Values from experiment

Task: give the experimental result for PdH0.01 (α, 293 K).
Answer: unit cell a = 3.894 Å

Task: give the experimental result for CeP (Fm-3m, B1).
Answer: unit cell a = 5.927 Å

Task: give the experimental result for Sm0.4Yb0.6S (film, polycrystalline film).
Answer: unit cell a = 5.74 Å

Task: give the experimental result for (NH4Cl)0.817(MnCl2(H2O)2)0.183 (tetragonal, doubled superstructure cell).
Answer: unit cell a = 15.277 Å, c = 16.1 Å